Reported measurements

As measured, Ba2CaCoV2F14 (BaMnGaF7 type) is found to have a monoclinic angle β of 91.49 °.
As measured, RuAsS (arsenopyrite type, 298 K) is found to have a monoclinic angle β of 113.1 °.
K2CaSi4O10(H2O)5 (cryptophyllite) was studied experimentally, and its monoclinic angle β equals 94.68 °.
As measured, Cu2Mg2(OH)6(CO3)(H2O)2 (callaghanite) is found to have a monoclinic angle β of 107.3 °.
As measured, Zn2(MoO4)SeO3 (monoclinic) is found to have a monoclinic angle β of 98.413 °.
As measured, SrCs2P2O7 is found to have a monoclinic angle β of 118.34 °.
Na2Ga2As3 (monoclinic) was studied experimentally, and its monoclinic angle β equals 90.2 °.
As measured, NbS3 (type II, monoclinic) is found to have a monoclinic angle β of 97.2 °.
Lu(NO3)3(H2O)3 was studied experimentally, and its monoclinic angle β equals 102.08 °.
Yb2GeSe4 (monoclinic) was studied experimentally, and its monoclinic angle β equals 108 °.
NaAl(SO4)2 (monoclinic) was studied experimentally, and its monoclinic angle β equals 92.78 °.
As measured, V(PO4)(H2O)2 is found to have a monoclinic angle β of 91.23 °.
La0.95Eu0.05(BO2)3 (powder, α, monoclinic) was studied experimentally, and its monoclinic angle β equals 93.56 °.
Na2Cu(SO4)2(H2O)2 (kroehnkite) was studied experimentally, and its monoclinic angle β equals 108.5 °.
Na2H2P2O6(H2O)6 was studied experimentally, and its monoclinic angle β equals 115.4 °.
As measured, TlSb5S8 (parapierrotite, synthetic) is found to have a monoclinic angle β of 91.96 °.
Al(OH)3 (gibbsite) was studied experimentally, and its monoclinic angle β equals 94 °.
As measured, Ni2(CO3)(OH)2 (nullaginite) is found to have a monoclinic angle β of 90.48 °.
As measured, Sr2B2O5 (monoclinic) is found to have a monoclinic angle β of 92.6 °.
As measured, Pb3Sb8S15 (fülöppite) is found to have a monoclinic angle β of 94.71 °.
As measured, Na2Zn3(SeO3)4(H2O)2 is found to have a monoclinic angle β of 107.4 °.
As measured, Bi2O3 (bismite, monoclinic) is found to have a monoclinic angle β of 112.9 °.
KY(WO4)2 (monoclinic I2/c) was studied experimentally, and its monoclinic angle β equals 94 °.
As measured, Yb2S2O is found to have a monoclinic angle β of 99.922 °.